compound & method & activation energy of diffusion [kJ/mol] \\
\hline
Co (chemical diffusion, 0-15 at% Mo, for Mo, 1073 to 1573 K) & experiment & 294.8 \\
Au (for Au, 1100 to 1300 K) & experiment & 177 \\
Gd (polycrystal, β, for Gd, 1549 to 1581 K) & experiment & 136.9 \\
Cu (dilute, for Si) & experiment & 171 \\
NaCl (above 550 C, for Na) & experiment & 173.3 \\
Ti (P63/mmc, hcp, for C) & experiment & 174.1 \\
Al0.520Fe0.480 (polycrystal, for Fe) & experiment & 276.3 \\
Zr (β, for W, 1173 to 1523 K) & experiment & 233 \\
Cu (polycrystal, for Pm, 993 to 1228 K) & experiment & 115 \\
Cu (for W) & experiment & 226 \\
Ni0.802Co0.198 (60Co tracer, for Co, 853 to 1253 K) & experiment & 250.8 \\
SiO2 (amorphous, vitreous silica, for He, 297 to 573 K) & experiment & 23.3 \\
U (polycrystal, β, for U, 963 to 1023 K) & experiment & 185.1 \\
Ag (volume self-diffusion, for Ag) & experiment & 192 \\
Fe (Im-3m, α, paramagnetic, for Ni, 1083 to 1173 K) & experiment & 234.5 \\
TmPO4 (I41/amd, zircon structure, 3He, synthetic, for He) & experiment & 125 \\
Cu0.834Sn0.166 (polycrystal, for Sn, 811 to 998 K) & experiment & 118 \\
Sn (for Sn) & experiment & 105 \\
Fe (Im-3m, α, bcc, ferromagnetic range, for Cr) & experiment & 253.3 \\
Fe (Im-3m, α, for Fe) & experiment & 250 \\
Fe (Im-3m, α (bcc), for Fe) & experiment & 239.7 \\
Cu (approximate literature value, volume self-diffusion, for Cu) & experiment & 200 \\
In0.45Pb0.55 (polycrystal, for Ag, 403 to 523 K) & experiment & 36.8 \\
Fe0.927Cr0.073 (for Fe, 923 to 1073 K) & experiment & 309.2 \\